Sr (rounded to nearest 10 C) was studied experimentally, and its melting point equals 770 °C.

Pt0.892Rh0.108 was studied experimentally, and its melting point equals 1826 °C.

As measured, Bi4Ge3O12 is found to have a melting point of 1050 °C.

As measured, Ca2B2O5 is found to have a melting point of 1304 °C.

As measured, Ba2NaNb5O15 (tungsten bronze, orthorhombic) is found to have a melting point of 1450 °C.

As measured, BCl3 (P63) is found to have a melting point of -107.2 °C.

SrAl0.5Ta0.5O3 (cubic perovskite) was studied experimentally, and its melting point equals 1908 °C.

As measured, CaSi (orthorhombic) is found to have a melting point of 1324 °C.

SmAlO3 was studied experimentally, and its melting point equals 1982 °C.

SbH3 was studied experimentally, and its melting point equals -91 °C.

Ba0.5Ca0.5F2 (solid solution, melting minimum) was studied experimentally, and its melting point equals 1022 °C.

As measured, Cs2TeI6 (α) is found to have a melting point of 558 °C.

Ce2O3 was studied experimentally, and its melting point equals 2230 °C.

Al2O3 (R-3c, ceramic, corundum, sintered corundum) was studied experimentally, and its melting point equals 2050 °C.

Cs3Sc2Cl9 was studied experimentally, and its melting point equals 691 °C.

As measured, Ca2Sn (Pnma, PbCl2 type) is found to have a melting point of 1122 °C.

As measured, MgAl2O4 (ceramic, 99.8% pure) is found to have a melting point of 2135 °C.

K2TiCl5 (incongruent) was studied experimentally, and its melting point equals 605 °C.

Ca9YF21 was studied experimentally, and its melting point equals 1450 °C.

NaOH(H2O) was studied experimentally, and its melting point equals 64.2 °C.

AuSb2 was studied experimentally, and its melting point equals 460 °C.

As measured, B2Cl4 is found to have a melting point of -93 °C.

Ba3Ge2O4Te3 (trigonal, incongruent) was studied experimentally, and its melting point equals 1018 °C.

As measured, MgO (Fm-3m, ceramic, rock-salt, approximate, technical ceramic) is found to have a melting point of 2830 °C.

As measured, RaF2 is found to have a melting point of 1330 °C.

As measured, Pt0.756Pd0.244 (liquidus) is found to have a melting point of 1750 °C.

As measured, Ga3Sm5 (incongruent) is found to have a melting point of 970 °C.

As measured, S3N2O2 is found to have a melting point of 100.8 °C.

NOCl (solid) was studied experimentally, and its melting point equals -61.5 °C.

Ni3V2O8 (incongruent) was studied experimentally, and its melting point equals 1210 °C.

As measured, Sb4O6 is found to have a melting point of 655 °C.

As measured, Na2WO4 is found to have a melting point of 695 °C.